As measured, Ti4Sb (P63/mmc, Ni3Sn type (D0_19)) is found to have a unit cell of a = 5.96 Å, c = 4.81 Å.

K (Im-3m, bcc, 5 K) was studied experimentally, and its unit cell equals a = 5.22 Å.